Experimental results

- KH2PO4 (at 1014 nm, along c, 293 K): refractive index (measured) 1.4604
- Si3N4 (amorphous, film, LPCVD at 700-800 C, 4-8 at.% H): refractive index (measured) 2.01
- As2S3 (amorphous, at 3000 nm, glass): refractive index (measured) 2.415
- Ca3Mg(SiO4)2 (P21/c, at 589 nm, merwinite, synthetic, least principal value): refractive index (measured) 1.706